{"formula": "SiC (3C, acceptor, for B, 300 K)", "source": "experimental", "defect level above the valence band [eV]": 0.735}
{"formula": "Si (Fd-3m, diamond, acceptor, for Ga)", "source": "experimental", "defect level above the valence band [eV]": 0.074}
{"formula": "Si (for vacancy)", "source": "experimental", "defect level above the valence band [eV]": 0.14}
{"formula": "GaAs (one of two Fe levels, for Fe)", "source": "experimental", "defect level above the valence band [eV]": 0.39}
{"formula": "GaN (for Zn)", "source": "experimental", "defect level above the valence band [eV]": 0.4}
{"formula": "Ge (single acceptor, 0/-, substitutional, apparent activation energy, for Co)", "source": "experimental", "defect level above the valence band [eV]": 0.254}
{"formula": "CdTe (acceptor, probably Sb on Te site, for Sb)", "source": "experimental", "defect level above the valence band [eV]": 0.262}
{"formula": "GaN (green luminescence band GL2 (2.35 eV), for N vacancy)", "source": "experimental", "defect level above the valence band [eV]": 0.43}
{"formula": "SiC (P63mc, 6H, acceptor, one of several levels listed, for Al)", "source": "experimental", "defect level above the valence band [eV]": 0.249}
{"formula": "GaAs (double donor, (+/++) transition, for EL2 defect (As antisite related))", "source": "experimental", "defect level above the valence band [eV]": 0.54}
{"formula": "Ge (proton-irradiated p-type, for divacancy-hydrogen related defect)", "source": "experimental", "defect level above the valence band [eV]": 0.42}
{"formula": "SiC (P63mc, 6H, acceptor, for B)", "source": "experimental", "defect level above the valence band [eV]": 0.723}
{"formula": "SiC (6H, donor, D0/D+, for V)", "source": "experimental", "defect level above the valence band [eV]": 1.6}
{"formula": "GaN (acceptor, one of four Zn-related levels, for Zn)", "source": "experimental", "defect level above the valence band [eV]": 1.2}
{"formula": "UO2 (acceptor, for excess O)", "source": "experimental", "defect level above the valence band [eV]": 0.4}
{"formula": "Si (donor, deep, for Au)", "source": "experimental", "defect level above the valence band [eV]": 0.35}